Laboratory data

NaNH4SeO4(H2O)2 (orthorhombic, 293 K) was studied experimentally, and its elastic constant C33 equals 21 GPa.
Zn (hexagonal, adiabatic, 500 K) was studied experimentally, and its elastic constant C33 equals 60 GPa.
CdS (greenockite, 298 K) was studied experimentally, and its elastic constant C33 equals 94 GPa.
As measured, KMg3AlSi3O10(OH)2 (phlogopite, natural crystal, monoclinic treated as hexagonal, 298 K) is found to have an elastic constant C33 of 52 GPa.
As measured, (NH4)2BeF4 (200 K) is found to have an elastic constant C33 of 34 GPa.
As measured, Ni2SiO4 (olivine, 298 K) is found to have an elastic constant C33 of 253 GPa.
As measured, Al71Ni16Co13 (decagonal quasicrystal (S1-type superstructure)) is found to have an elastic constant C33 of 232 GPa.
Al2O3 (sapphire, 298 K) was studied experimentally, and its elastic constant C33 equals 498 GPa.
As measured, C4KH0.8 (graphite intercalation compound) is found to have an elastic constant C33 of 34 GPa.
Al2O3 (α (sapphire)) was studied experimentally, and its elastic constant C33 equals 499 GPa.
LiC6 (stage 1) was studied experimentally, and its elastic constant C33 equals 89 GPa.
CaMoO4 (tetragonal, 298 K) was studied experimentally, and its elastic constant C33 equals 128 GPa.
As measured, Al0.97Sc0.03N (film, c-axis textured film) is found to have an elastic constant C33 of 346 GPa.
As measured, Be (hexagonal, 75 K) is found to have an elastic constant C33 of 342 GPa.
As measured, Cd is found to have an elastic constant C33 of 51 GPa.
Sb (trigonal, adiabatic, 298 K) was studied experimentally, and its elastic constant C33 equals 43 GPa.
As measured, Al2O3 (300 K) is found to have an elastic constant C33 of 502 GPa.
Y (75 K) was studied experimentally, and its elastic constant C33 equals 80 GPa.
As measured, SiO2 (α-quartz) is found to have an elastic constant C33 of 105 GPa.
Sc (hexagonal, 298 K) was studied experimentally, and its elastic constant C33 equals 107 GPa.
Al2SiO5 (andalusite) was studied experimentally, and its elastic constant C33 equals 380 GPa.
As measured, (NH4)2SO4 (orthorhombic, 293 K) is found to have an elastic constant C33 of 35 GPa.
As measured, Sn (white tin, tetragonal, 288 K) is found to have an elastic constant C33 of 96 GPa.
As measured, CaCO3 (R-3c, calcite) is found to have an elastic constant C33 of 80 GPa.
As measured, Sb (rhombohedral) is found to have an elastic constant C33 of 45 GPa.
La2CuO4 (297 K) was studied experimentally, and its elastic constant C33 equals 200 GPa.
Zn (hexagonal, 298 K) was studied experimentally, and its elastic constant C33 equals 62 GPa.
As measured, ZnS (P63mc, wurtzite) is found to have an elastic constant C33 of 140 GPa.
HIO3 (293 K) was studied experimentally, and its elastic constant C33 equals 44 GPa.
As measured, Be (hexagonal, 298 K) is found to have an elastic constant C33 of 357 GPa.
U (α, 298 K) was studied experimentally, and its elastic constant C33 equals 267 GPa.